Reported measurements

[measured] Na2K4(SO4)3 (at 589 nm, in the basal plane): refractive index = 1.491
[measured] Fe (at 633 nm): refractive index = 3
[measured] Al2O3 (R-3c, at 886 nm, sapphire): refractive index = 1.758
[measured] YOF (at 589 nm, orthorhombic): refractive index = 1.76
[measured] CaY2(CO3)4(H2O)6 (at 589 nm, kimuraite, natural mineral, about a fifth of Y replaced by lanthanides, middle principal value): refractive index = 1.612
[measured] KAlSi2O6 (at 589 nm, leucite): refractive index = 1.51
[measured] CaMn4Si5O15 (at 589 nm, rhodonite, middle principal value): refractive index = 1.731
[measured] Al0.5In0.5P (at 615 nm): refractive index = 3.08